Researchers measured Cu10Bi12S23 (cuprobismutite) and found that its monoclinic angle β is 100 °.

When CoNa3P3O10(H2O)12 is measured, the monoclinic angle β is 90 °.

When KMg3(Si3Al)O10(OH)2 (phlogopite) is measured, the monoclinic angle β is 100 °.

When Pb3(AsO4)2 is measured, the monoclinic angle β is 112 °.

Researchers measured (NH4)2Ca(SO4)2(H2O) (koktaite) and found that its monoclinic angle β is 103 °.

When NaAl(WO4)2 is measured, the monoclinic angle β is 90 °.

When MgCO3(H2O)3 (monoclinic) is measured, the monoclinic angle β is 90 °.

Researchers measured Ir2Ga9 (Rh2Ga9 type) and found that its monoclinic angle β is 95 °.

Researchers measured WO3 (γ, setting P21/n, 573 K) and found that its monoclinic angle β is 90 °.

Researchers measured Pr2W2O9 and found that its monoclinic angle β is 106 °.

When Al2(PO4)(VO4)(H2O)6 (metaschoderite) is measured, the monoclinic angle β is 101 °.

Researchers measured Ta2PdSe6 and found that its monoclinic angle β is 114 °.

Researchers measured MgCl2(H2O)6 (bischofite) and found that its monoclinic angle β is 94 °.

Researchers measured AlH(SeO3)2(H2O)2 and found that its monoclinic angle β is 106 °.

When MnCs2(PO3)4 is measured, the monoclinic angle β is 102 °.

When TeI (β) is measured, the monoclinic angle β is 128 °.